Experimental results

[measured] Mn5Ga7 (for Mn, 273 to 688 K): effective paramagnetic moment = 3.69 μB
[measured] La1.85Sr0.15Cu0.7Ni0.3O4 (tetragonal, fit 150-300 K with temperature-independent term, for Ni): effective paramagnetic moment = 1.8 μB
[measured] CoRh2O4 (Fd-3m, spinel, quenched from 1073 K, for Co): effective paramagnetic moment = 4.53 μB
[measured] Yb2(SO4)3 (for Yb, 290 to 700 K): effective paramagnetic moment = 4.83 μB
[measured] NpRh2Sn (Pnma, polycrystal, Fe3C type, for Np): effective paramagnetic moment = 2.42 μB
[measured] TbH2.97 (polycrystal, for Tb): effective paramagnetic moment = 9.7 μB
[measured] CrCl3 (Curie-Weiss fit above about 100 K, for Cr): effective paramagnetic moment = 3.9 μB
[measured] Nd2RhSi3 (AlB2-derived hexagonal, for Nd): effective paramagnetic moment = 3.76 μB
[measured] CoI2 (for Co): effective paramagnetic moment = 5.03 μB
[measured] NiS2 (for Ni, 440 to 900 K): effective paramagnetic moment = 2.7 μB
[measured] K3Fe(CN)6 (for Fe): effective paramagnetic moment = 2.13 μB
[measured] CoMn2O4 (quenched from 1250 C): effective paramagnetic moment = 5 μB